Laboratory data

In the laboratory, CdSb shows a formation enthalpy of -14.39 kJ/mol.